Experimental results

compound & method & bulk modulus [GPa] \\
\hline
Ru (P63/mmc, close-packed hexagonal) & experiment & 320.8 \\
H2O (ice) & experiment & 9.35 \\